Experimental results

Q: What unit cell has been measured for AgFeO2 (R-3m, powder, delafossite)?
A: a = 3.039 Å, c = 18.59 Å.

Q: What unit cell has been measured for CaZnF4 (scheelite type)?
A: a = 5.323 Å, c = 11.012 Å.

Q: What unit cell has been measured for SrNH (Fm-3m, NaCl type)?
A: a = 5.45 Å.

Q: What unit cell has been measured for SrBi4Ti4O15 (film, m = 4 bismuth-layer structure, c-axis oriented 400 nm film on MgO (001))?
A: c = 41.89 Å.

Task: give the experimental result for Sr0.9La0.1TiO3 (Pm-3m, ceramic, cubic SrTiO3 type, as-sintered in Ar-H2).
Answer: unit cell a = 3.898 Å

Task: give the experimental result for CsHgCl3 (perovskite, cubic perovskite cell).
Answer: unit cell a = 5.45 Å

Task: give the experimental result for CuNMn3 (Pm-3m, cubic antiperovskite).
Answer: unit cell a = 3.907 Å

Task: give the experimental result for YbOBr (P4/nmm, PbFCl type).
Answer: unit cell a = 3.78 Å

Task: give the experimental result for Fe2SiO4 (fayalite, olivine type).
Answer: unit cell a = 4.817 Å, b = 10.477 Å, c = 6.105 Å

Q: What unit cell has been measured for Cs(VO)Al(PO4)2(H2O)?
A: a = 8.014 Å, b = 8.088 Å, c = 14.141 Å.

Q: What unit cell has been measured for LiH (fcc, 298 K)?
A: a = 4.093 Å.

Task: give the experimental result for CoPt (fcc, disordered).
Answer: unit cell a = 3.751 Å

Task: give the experimental result for La2Zr2O7 (Fd-3m, powder, pyrochlore).
Answer: unit cell a = 10.774 Å

Q: What unit cell has been measured for Er1.6Pr0.4Co13Fe4 (P63/mmc, Th2Ni17 type)?
A: a = 8.351 Å, c = 8.194 Å.

Task: give the experimental result for Pb2Te3O8 (orthorhombic, axis setting with a = 714, c = 1949 pm).
Answer: unit cell b = 18.77 Å

Q: What unit cell has been measured for Mg2UO2(CO3)3(H2O)18 (bayleyite)?
A: a = 26.56 Å, b = 15.256 Å, c = 6.505 Å.

Q: What unit cell has been measured for ZnTm2S4 (olivine type, along a)?
A: a = 13.301 Å.

Task: give the experimental result for Al2Si4O10(OH)2 (pyrophyllite).
Answer: unit cell a = 5.15 Å, b = 8.92 Å, c = 18.59 Å

Task: give the experimental result for Fe72.5Ga13.75Al13.75 (Fm-3m, DO3).
Answer: unit cell a = 5.838 Å

Task: give the experimental result for Zr (Im-3m, beta, bcc, high-temperature phase).
Answer: unit cell a = 3.609 Å

Q: What unit cell has been measured for Bi9Ti4NbWO27?
A: a = 5.389 Å, b = 5.408 Å, c = 24.947 Å.

Q: What unit cell has been measured for KTaO3 (perovskite)?
A: a = 3.98 Å.

Task: give the experimental result for BaBi4Ti4O15 (Bi4Ti3O12-related layered perovskite, pseudo-tetragonal subcell).
Answer: unit cell a = 3.84 Å, c = 41.6 Å

Q: What unit cell has been measured for MnNiGe (orthorhombic ordered Co2P type, 298 K)?
A: a = 6.042 Å, b = 3.755 Å, c = 7.086 Å.